Experimental results

| composition | unit cell, measured |
|---|---|
| Gd (P63/mmc, hcp, 293 K) | a = 3.631 Å, c = 5.777 Å |